## Cr2N
Measured results
pressure derivative of the bulk modulus: 2